Measured properties

| compound | resistivity [μΩ cm], lab-measured |
|---|---|
| Pd (273.15 K) | 9.806 |
| Fe52Co10Nb8B30 (amorphous, 298 K) | 232 |
| Cu0.8Ni0.2 (as received, 77 K) | 24 |
| Au (77 K) | 0.45 |
| Pb (Fm-3m, fcc, 293 K) | 21 |
| Pt0.929Pd0.071 (solid solution) | 14.68 |
| Li (electrical conductivity, 273 K) | 8.47 |
| Pt (1073 K) | 37.5 |
| Cu0.952Mn0.048 (293 K) | 17.9 |
| Cr3C2 | 71 |
| Zr67Co33 (amorphous, metallic glass, 300 K) | 180 |
| LaB6 (approximate value, 773 K) | 28 |
| Cr7C3 (zero porosity, 293 K) | 109 |
| Sn (393 K) | 16.5 |
| Bi (298 K) | 122 |
| Re (hexagonal, 273 K) | 18.9 |
| Pb2Ru2O6.5 (ceramic, pyrochlore, electrical conductivity, solid-state synthesis, 373 K) | 525.8 |
| TiN (ceramic, 293 K) | 30 |
| VN (Fm-3m, NaCl type, at liquid air temperature) | 59.9 |
| Cu0.99Sn0.01 (1 at.% impurity dissolved in Cu) | 4.8 |
| Ni (at 0 or 20 C, not specified which) | 6.84 |
| Tm (P63/mmc, hcp, in the basal plane, 298 K) | 88 |
| Gd (hexagonal, in the basal plane, 298 K) | 131 |
| Pt (polycrystal, 78.2 K) | 1.96 |
| Al65Cu19Ru16 (icosahedral quasicrystal, 300 K) | 15468 |
| Al (600 K) | 5.99 |
| Be (273 K) | 3.57 |
| Ga (along a, 273.15 K) | 15.4 |
| Pu (β, 473 K) | 108 |
| Hg (solid, solid at melting point, mean over directions, 234.3 K) | 21.9 |
| Fe (polycrystal, 1473.2 K) | 122 |
| Mn (200 K) | 139 |